formula, source, ferroelectric Curie temperature [°C]
"PbZrO3 (quoted as Curie temperature, antiferroelectric below it)", measured, 230
"PbZr0.57Ti0.43O3 (ceramic, sintered in air)", measured, 381
"Pb0.6Ba0.4Nb2O6 (ceramic, tungsten bronze)", measured, 260
"Ba0.95Ca0.05Ti0.95Sn0.05O3 (ceramic, perovskite)", measured, 80
"Bi3.75Er0.25Ti3O12 (film, bismuth-layered perovskite, at 1 MHz, diffuse transition)", measured, 640
K4Fe(CN)6(H2O)3 (monoclinic), measured, -24.5
Ba2NaNb5O15 (tetragonal tungsten bronze), measured, 585
"KNbO3 (ceramic, perovskite, tetragonal-cubic transition)", measured, 415
Pb(Mg0.333Nb0.667)0.9Ti0.1O3 (ceramic), measured, 40
Ba0.9Pb0.1TiO3 (ceramic), measured, 150
"K0.5Na0.5Nb0.85Ta0.15O3 (ceramic, perovskite, textured, F001 99%)", measured, 322
"LiNbO3 (doped with 5.13 mol% Mg, congruent Li/Nb 0.946)", measured, 1205
"Ba0.85Ca0.15Ti0.95Zr0.05O3 (ceramic, [111]-textured ceramic)", measured, 109
Pb0.72La0.28Ti0.93O3 (ceramic), measured, -100
K0.8Na0.2NbO3 ([001]C-poled), measured, 455
"PbNb2O6 (ceramic, orthorhombic, sintered at 1270 C for 4.5 h)", measured, 517